Experiments find that BN (cubic) has a Vickers hardness of 50 GPa.
Experiments find that Ta (1473 K) has a Vickers hardness of 0.206 GPa.
Experiment gives Al2O3 (ceramic, 99% dense, 0.5 um grains) a Vickers hardness of 25 GPa.
Experiments find that Si3N4 (β) has a Vickers hardness of 30 GPa.
Experiment gives Al2O3 (ceramic, 99+ wt% commercial sintered alumina, specific density 3.87) a Vickers hardness of 15.27 GPa.
Experiment gives GaAs ((100) face, n-type, Te-doped, load 0.05 N) a Vickers hardness of 5.68 GPa.
Experiment gives Mo0.972Si0.028 (Im-3m, bcc, 298 K) a Vickers hardness of 8.51 GPa.
Experiments find that SiC (ceramic, hot pressed with 2.5 wt% AlN, mostly 6H with 4H, 1 kgf load) has a Vickers hardness of 21.9 GPa.
Experiments find that (ZrO2)0.98(Y2O3)0.02 (ceramic, pulsed current sintered 1500 C 6 min, 99.3% dense, minor Al2O3) has a Vickers hardness of 12.4 GPa.
Experiment gives YbB6 (flux-grown, composition YbB6.1, load 490 mN) a Vickers hardness of 24.03 GPa.
Experiments find that Si3N4 (ceramic, 10 kg load, sintered with 6 wt% Y2O3 and 2 wt% Al2O3, 298 K) has a Vickers hardness of 15.2 GPa.
Experiment gives UO2 (approximate) a Vickers hardness of 6.5 GPa.
Experiment gives Ta (293 K) a Vickers hardness of 0.89 GPa.
Experiments find that NaCl (load 147 mN) has a Vickers hardness of 0.213 GPa.
Experiment gives Ti4AlN2.9 (polycrystal, 413 MAX phase, 100 N load, 20 um grains) a Vickers hardness of 2.5 GPa.
Experiment gives TiNiSn (polycrystal, half-Heusler, cast) a Vickers hardness of 10.18 GPa.
Experiments find that Gd (hexagonal) has a Vickers hardness of 0.57 GPa.
Experiments find that B12C3 (ceramic, hot-pressed, HV1 load) has a Vickers hardness of 34 GPa.
Experiments find that NaPO3 (amorphous, metaphosphate glass) has a Vickers hardness of 1.5 GPa.
Experiments find that Ti2AlC0.5N0.5 (polycrystal, 211 MAX phase, 10 N load, 25 um grains) has a Vickers hardness of 5.5 GPa.
Experiments find that Si3N4 (ceramic, 293 K) has a Vickers hardness of 16 GPa.
Experiment gives Si3N4 (ceramic, β, HPHT-sintered bulk, load 0.3-2 N, nearly load-independent) a Vickers hardness of 20 GPa.
Experiment gives Y2O3 (ceramic, 298 K) a Vickers hardness of 7.2 GPa.
Experiment gives ReB2 (P63/mmc, ReB2 type) a Vickers hardness of 39.3 GPa.